CdDy2S4
Gap: 2.5 eV

Cu3TbS3
Gap: 1.62 eV